Experimental results

Researchers measured ErAu3 (Pmmn, polycrystal, TiCu3 type, Curie-Weiss fit 200-300 K, for Er, 200 to 300 K) and found that its effective paramagnetic moment is 9 μB.